Laboratory data

Experiment gives InSb (with Ag, 77 K) a Schottky barrier for electrons of 0.18 eV.
Experiments find that In0.52Al0.48As (In islands on laterally decomposed, rough surface, with In) has a Schottky barrier for electrons of 0.3 eV.
Experiment gives GaAs ((100) face, n-type, air-exposed surface, interface reacted (As-enriched), with Pt) a Schottky barrier for electrons of 1 eV.
Experiments find that CdS (n-type, chemically prepared surface, with Pd, 300 K) has a Schottky barrier for electrons of 0.59 eV.
Experiments find that Si (amorphous, film, a-Si:H, hydrogenated amorphous silicon (a-Si:H), with Pd) has a Schottky barrier for electrons of 0.98 eV.
Experiments find that GaAs ((100) face, n-type, with Cu) has a Schottky barrier for electrons of 0.96 eV.
Experiment gives Si (n-type, with NiSi2, 300 K) a Schottky barrier for electrons of 0.66 eV.
Experiment gives GaAs ((100) face, n-type, with Al) a Schottky barrier for electrons of 0.85 eV.
Experiments find that Si (n-type Si, with FeSi2) has a Schottky barrier for electrons of 0.67 eV.
Experiments find that Si ((100) face, with CoSi2) has a Schottky barrier for electrons of 0.64 eV.
Experiment gives GaAs ((110) face, with Cs) a Schottky barrier for electrons of 0.67 eV.
Experiments find that GaAs ((100) face, zero-bias barrier, ideality factor 1.1, unpassivated surface, with Ag, 298 K) has a Schottky barrier for electrons of 0.82 eV.
Experiment gives ZnSe (with Pb, 300 K) a Schottky barrier for electrons of 1.16 eV.
Experiment gives GaN (film, n-type, MOVPE epilayer, with Ni) a Schottky barrier for electrons of 0.91 eV.
Experiments find that InSb (n-type, with Ag, 77 K) has a Schottky barrier for electrons of 0.079 eV.
Experiment gives Si ((100) face, n-type Si, polycrystalline silicide, with OsSi2) a Schottky barrier for electrons of 0.85 eV.
Experiments find that Si (n-type, epitaxial metal layer, with Al) has a Schottky barrier for electrons of 0.75 eV.
Experiments find that GaAs ((100) face, n-type, clean surface, with Ag) has a Schottky barrier for electrons of 0.89 eV.
Experiments find that Si (n-type, 4e14 cm-3 doping, with PtSi) has a Schottky barrier for electrons of 0.85 eV.
Experiments find that ZnO ((0001) face, O-terminated, n-type, with Pt) has a Schottky barrier for electrons of 0.85 eV.
Experiment gives GaP (n-type, extrapolated to 0 K, with Cr) a Schottky barrier for electrons of 1.25 eV.
Experiment gives ZnSe (Cr/Au contact, vapour-phase-grown ZnSe, with Cr) a Schottky barrier for electrons of 1.26 eV.
Experiments find that SiC (P63mc, 4H, 5 nm semitransparent Ni, ideality factor 1.074, with Ni, 298 K) has a Schottky barrier for electrons of 1.58 eV.
Experiment gives Si ((111) face, n-type, with Au) a Schottky barrier for electrons of 0.79 eV.